Experimental results

formula	electronic permittivity (experimental)
GeS (orthorhombic, along a)	13.5
GaN (α, along c)	5.35
MoS2 (P63/mmc, 2H, along c, 298 K)	6.25
Sb2S3 (orthorhombic, along c)	9.5
NaI	2.93
KCl (Fm-3m, rock salt)	2.2
FeSi2	31.4
NaCl	2.34